Reported measurements

compound & method & activation energy of diffusion [eV] \\
\hline
Nb (bcc, interstitial solute, for N) & experiment & 1.51 \\
Co (paramagnetic, for Co) & experiment & 2.9358 \\
AgCl (Fm-3m, NaCl type, for Ag, 473 to 673 K) & experiment & 1 \\
Si (for In, 1453 to 1662 K) & experiment & 3.63 \\
Fe (bcc, volume self-diffusion, for Fe) & experiment & 2.49 \\
Ni40Fe40B20 (amorphous, for B) & experiment & 3.6 \\
Si (polycrystal, LPCVD-grown film, effective diffusion at high deuterium concentration, for D) & experiment & 0.72 \\
Si (intrinsic (low dopant concentration), for P) & experiment & 3.66 \\
TaH0.15 (α, for H) & experiment & 0.14 \\
Th (Im-3m, β, bcc, for N, 1723 to 1973 K) & experiment & 0.73719 \\
PbSe (film, p-type epitaxial film, atomic hydrogen, for H) & experiment & 0.4 \\
AgAl11O17 (β-Al2O3, self-diffusion, Ag-rich Ag1+xAl11O17, for Ag, 503 to 623 K) & experiment & 0.18 \\